{"formula": "Gd0.4Y0.6 (onset of spiral order)", "source": "measured", "Néel temperature [K]": 145}
{"formula": "BiCr0.6Ga0.4O3 (R3c, powder, canted antiferromagnet)", "source": "measured", "Néel temperature [K]": 55}
{"formula": "TbPO4 (zircon, approximate)", "source": "measured", "Néel temperature [K]": 2.2}
{"formula": "MnS (fcc Mn sublattice)", "source": "measured", "Néel temperature [K]": 160}